Experimental results

compound, source, activation energy of ionic conduction [eV]
"NaSbO3 (cubic, cubic structure stabilised by NaF, for Na)", measured, 0.35
"Li6.5La3Nb1.25Y0.75O12 (Ia-3d, garnet, for Li, 298 to 598 K)", measured, 0.36
"LaNbO4 (acceptor-doped, hydrated; proton migration barrier, for H)", measured, 0.55
"Ce0.8Sm0.18Sr0.02O1.89 (ceramic, total conductivity in air, oxygen content nominal, for O, 873 to 1173 K)", measured, 0.78